BaCo0.2Zn0.2Ti0.4Fe11.2O19 (P63/mmc, polycrystal, M-type hexaferrite (magnetoplumbite)) was studied experimentally, and its unit cell equals a = 5.875 Å, c = 23.233 Å.